Cu (native copper, 313 K) was studied experimentally, and its linear thermal expansion coefficient equals 16.98 10⁻⁶/K.